Laboratory data

- ZnSe (F-43m, zincblende, 300 K): formation enthalpy (lab-measured) -163.2 kJ/mol